[measured] KAl(SO4)2 (H3_2 type): unit cell = a = 4.72 Å, c = 7.98 Å
[measured] Bi2Sr2CuO6 (Bi-2201): unit cell = c = 24.6 Å
[measured] Cd2P2Se6 (rhombohedral): unit cell = c = 20.06 Å
[measured] Ba(La0.5Ta0.5)O3 (perovskite): unit cell = a = 8.61 Å, b = 8.64 Å, c = 8.76 Å
[measured] K10Nb22Ge4O68 (P-62m, powder, hexagonal): unit cell = a = 9.11 Å, c = 20.01 Å
[measured] K0.70Sn2.70Bi11.30Se20 (monoclinic): unit cell = a = 16.14 Å, b = 4.15 Å, c = 17.01 Å
[measured] ZrS2 (P-3m1, CdI2 type): unit cell = a = 3.69 Å
[measured] ErNiSi2 (CeNiSi2 type): unit cell = a = 3.92 Å, b = 15.94 Å, c = 3.92 Å
[measured] CaAl2Si2O7(OH)2(H2O) (lawsonite): unit cell = c = 13.16 Å
[measured] V3Rh5 (ε, orthorhombic): unit cell = a = 5.43 Å
[measured] PuAg3 (hexagonal): unit cell = a = 12.73 Å, c = 9.4 Å
[measured] K1.25Al11O17.125 (P63/mmc, β-alumina, ion-exchanged): unit cell = c = 22.73 Å
[measured] Tb2Ge2Se7 (hexagonal): unit cell = a = 6.75 Å, c = 12.59 Å
[measured] Rb2KRhF6 (Fm-3m, powder, elpasolite): unit cell = a = 8.88 Å
[measured] NaCaBeSi2O6F (leucophanite): unit cell = a = 7.39 Å, b = 7.39 Å, c = 9.98 Å
[measured] ZnGaTe2 (tetragonal): unit cell = a = 11.41 Å, c = 6.61 Å